Measured properties

Measurements on Si (heat of atomization) yield a cohesive energy of 4.72 eV per atom.
By experiment, one obtains for C (graphite, sublimation energy to C atoms at absolute zero, 0 K) a cohesive energy of 7.4 eV per atom.
Measurements on V (0 K) yield a cohesive energy of 5.31 eV per atom.
Measurements on Pd (0 K) yield a cohesive energy of 3.94 eV per atom.
Measurements on VC (Fm-3m, NaCl type) yield a cohesive energy of 7.315 eV per atom.
Measurements on F (solid, at melting point) yield a cohesive energy of 0.867 eV per atom.
By experiment, one obtains for Mg (heat of sublimation) a cohesive energy of 1.55 eV per atom.
By experiment, one obtains for Al (sublimation energy) a cohesive energy of 3.34 eV per atom.